Laboratory data

Cu2S (chalcocite, 298 K) | lab-measured | standard entropy 120.8 J/(mol K)